Experimental results

By experiment, one obtains for Ba4.78Na1.22Nb9.22Ti0.78O30 (in the basal plane, 298 K) a refractive index of 2.347.
Measurements on Zn3(PO4)2(H2O)4 (at 589 nm, triclinic, greatest principal value) yield a refractive index of 1.637.
By experiment, one obtains for NaKZrSi3O9(H2O)2 (Pna21, at 589 nm, georgechaoite, middle principal value) a refractive index of 1.597.
By experiment, one obtains for NaCaBeSi2O6F (at 589 nm, leucophanite, greatest principal value) a refractive index of 1.598.
By experiment, one obtains for ZnSO4 (at 589 nm, zincosite, single value) a refractive index of 1.669.
Measurements on CaAl2(PO4)2(OH)2(H2O) (at 589 nm, gatumbaite, single value for anisotropic crystal) yield a refractive index of 1.63.
Measurements on CsGd(SO4)2(H2O)4 (P21/c, at 435 nm, middle principal value) yield a refractive index of 1.55.
By experiment, one obtains for LiF (at 4300 nm) a refractive index of 1.34.
Measurements on SiO2 (birefringent crystal, along c) yield a refractive index of 1.553.
Measurements on KMnF3 (at 605 nm, cubic, 298 K) yield a refractive index of 1.4464.
Measurements on Mn3O4 (I41/amd, at 589 nm, hausmannite, distorted spinel type, along c) yield a refractive index of 2.15.
By experiment, one obtains for SiO2 (at 600 nm, quartz, read from a plotted curve, in the basal plane) a refractive index of 1.545.
Measurements on Si (diamond, 298 K) yield a refractive index of 3.45.
By experiment, one obtains for K3NaFeCl6 (at 589 nm, rinneite, along c) a refractive index of 1.59.
Measurements on SiC (at 589 nm, along c, 298 K) yield a refractive index of 2.697.
By experiment, one obtains for NH4H2PO4 (typical value, along c) a refractive index of 1.478.
Measurements on ZnS (film, approximate, visible light) yield a refractive index of 2.3.
By experiment, one obtains for (NH4)2Zn(SO4)2(H2O)6 (at 431 nm, middle principal value) a refractive index of 1.5041.
Measurements on Zn(ClO4)2(H2O)6 (at 589 nm, orthorhombic, higher of two listed indices) yield a refractive index of 1.508.
By experiment, one obtains for Tl3AsS4 (at 633 nm, along [001]) a refractive index of 2.825.
Measurements on LiTaO3 (at 3390 nm, trigonal 3m, along c) yield a refractive index of 2.065.
By experiment, one obtains for Cr2O3 (film, at 550 nm, sputtered film) a refractive index of 2.5.
By experiment, one obtains for Al2SiO5 (P-1, at 589 nm, kyanite, middle principal value) a refractive index of 1.722.
Measurements on CuGaS2 (at 2000 nm, in the basal plane) yield a refractive index of 2.5051.
By experiment, one obtains for ZnSe (at 12000 nm, 298 K) a refractive index of 2.3928.
Measurements on Pb2(CrO4)O (phoenicochroite, synthetic pigment, least principal value) yield a refractive index of 2.42.
Measurements on La2O3 (film, sputtered film, middle of transparent range) yield a refractive index of 1.76.
By experiment, one obtains for BaTiO3 (at 546 nm, tetragonal, in the basal plane) a refractive index of 2.46.
By experiment, one obtains for Na3AlF6 (at 589 nm, cryolite, single listed value) a refractive index of 1.339.
By experiment, one obtains for CsCr(SO4)2(H2O)12 (at 589 nm, alum, relative to air, 279 to 285 K) a refractive index of 1.481.
Measurements on SiO2 (at 589 nm, low (α) quartz, average over directions) yield a refractive index of 1.55.
By experiment, one obtains for K2CO3(H2O)2 (at 589 nm, monoclinic, greatest principal value) a refractive index of 1.573.